Reported measurements

Task: give the experimental result for Cu2CdSiS4 (orthorhombic, low-temperature modification).
Answer: unit cell c = 6.23 Å